Experiments find that Si (Fd-3m, diamond) has a breakdown field of 0.2 MV/cm.

Experiment gives KCl (288 K) a breakdown field of 1.2 MV/cm.

Experiment gives SiO2 (amorphous, film, average catastrophic breakdown, RTCVD from SiH4 and N2O) a breakdown field of 13 MV/cm.

Experiment gives SiO2 (amorphous, film, rapid thermal oxide, 40-130 Å thick, Al gate) a breakdown field of 14 MV/cm.

Experiments find that TiO2 (film) has a breakdown field of 0.5 MV/cm.

Experiments find that Mg2SiO4 (forsterite, 0.63 cm thick) has a breakdown field of 0.15 MV/cm.

Experiment gives AlN (ceramic, 2.4 mm thick) a breakdown field of 0.13 MV/cm.

Experiment gives SiO2 (amorphous, film, CVD from SiH4 + O2 at 450 C, contains H) a breakdown field of 8 MV/cm.

Experiments find that Nb2O5 (film, reactively sputtered film) has a breakdown field of 0.6 MV/cm.

Experiments find that SiC (3C) has a breakdown field of 1.5 MV/cm.

Experiments find that ZrO2 (film, anodic oxide film) has a breakdown field of 4 MV/cm.

Experiments find that SiO2 (amorphous, dc, fused quartz 0.005 cm thick, 293 K) has a breakdown field of 6.6 MV/cm.

Experiments find that SiO2 (amorphous, fused quartz) has a breakdown field of 0.25 MV/cm.

Experiment gives Sc2O3 (film, forward bias, 40 nm MBE film on n-GaN grown at 600 C, annealed at 1000 C in nitrogen) a breakdown field of 1.4 MV/cm.

Experiments find that Sc2O3 (film, forward bias at 5 mA/cm2, deposited at 100 C on n-GaN with ECR oxygen plasma) has a breakdown field of 1.5 MV/cm.

Experiment gives GaAs (approximate critical field, doping-dependent) a breakdown field of 0.4 MV/cm.

Experiments find that SiO2 (amorphous, film, CVD from SiCl2H2 + N2O at 900 C, contains Cl) has a breakdown field of 10 MV/cm.

Experiments find that BeO (ceramic, 99.5% pure, RMS at 60 Hz) has a breakdown field of 0.1 MV/cm.

Experiments find that Al2O3 (ceramic, commercial substrate, 50 Hz) has a breakdown field of 0.15 MV/cm.

Experiments find that GaAs has a breakdown field of 0.64 MV/cm.

Experiment gives C (Fd-3m, diamond) a breakdown field of 6 MV/cm.

Experiment gives Al2O3 (film, barrier-type anodic oxide, ~15 nm, MIM capacitor) a breakdown field of 8.8 MV/cm.

Experiments find that SiO2 (amorphous, film, thermally grown film) has a breakdown field of 10 MV/cm.

Experiments find that SiC (P63mc, 3e+16 carriers per cm³, 6H, n-type, donor density 3e16 cm-3, along c, 298 K) has a breakdown field of 3 MV/cm.

Experiment gives AlN (ceramic, 99.8% purity) a breakdown field of 0.15 MV/cm.

Experiments find that NaCl (rms optical field, 30 ps laser pulses, bulk) has a breakdown field of 7.3 MV/cm.

Experiment gives Si3N4 (ceramic, typical dielectric strength, depends on sample thickness and flaws) a breakdown field of 0.2 MV/cm.